Fe (dilute Ra-223 impurity in iron, from Ac-227 parent; field negative, for Ra) by measurement -> hyperfine field 100 kOe
Fe5C2 (chi carbide, monoclinic Mn5C2 type, site I, for Fe, 298 K) by measurement -> hyperfine field 222 kOe
Y3Fe5O12 (Fe3+, octahedral site, for Fe, 300 K) by measurement -> hyperfine field 474 kOe
Fe (Im-3m, bcc, bulk value, for Fe, 298 K) by measurement -> hyperfine field 330 kOe
Co2ZrAl (Co site, low temperature, for Co) by measurement -> hyperfine field 32 kOe
Fe3O4 (Fd-3m, film, spinel, B-site Fe2.5+, surface layers of 100 nm film, for Fe) by measurement -> hyperfine field 455 kOe
Fe2.38Cr0.62O4 (Fd-3m, spinel, tetrahedral Fe3+, for Fe, 298 K) by measurement -> hyperfine field 477 kOe
Fe3O4 (magnetite, higher-field sextet; mineral in coal sample, for Fe, 298 K) by measurement -> hyperfine field 488 kOe
Mn2CoSn (polycrystal, B2, average of distribution, including paramagnetic part, for Sn, 50 K) by measurement -> hyperfine field 122 kOe
Fe0.828Ni0.172 (α2 martensite, phase in Bilibino meteorite, for Fe, 295 K) by measurement -> hyperfine field 342 kOe
Fe3(PO4)2(OH)3(H2O)5 (ferristrunzite, Fe3+ at the Mn position of strunzite structure, component S3, most probable field, for Fe, 4.2 K) by measurement -> hyperfine field 548 kOe
La0.8Sr0.2Mn0.8Fe0.2O3 (powder, probable Fe5+ sextet, 4% abundance, for Fe, 15 K) by measurement -> hyperfine field 254 kOe
Co2MnSi (Co site, low temperature, field is negative, for Co) by measurement -> hyperfine field 145 kOe
Fe3O4 (Fd-3m, inverse spinel, tetrahedral A site, Fe3+, for Fe, 300 K) by measurement -> hyperfine field 495 kOe
Fe3O4 (magnetite, sextet with isomer shift 0.33 mm/s; natural magnetite in burnt shale, for Fe, 298 K) by measurement -> hyperfine field 490 kOe
Li0.5Fe2.5O4 (Fe3+, disordered, for Fe, 298 K) by measurement -> hyperfine field 510 kOe